By experiment, one obtains for HgSe (298 K) an elastic constant C12 of 43 GPa. By experiment, one obtains for Mg0.84Fe0.16SiO3 (orthorhombic (bronzite)) an elastic constant C12 of 70 GPa. By experiment, one obtains for Fe (cubic) an elastic constant C12 of 136 GPa. By experiment, one obtains for Pb (298 K) an elastic constant C12 of 40 GPa.